Reported measurements

- Ni (chemical diffusion, 0-0.7 at.% Al, for Al, 1373 to 1553 K): activation energy of diffusion (measured) 64 kcal/mol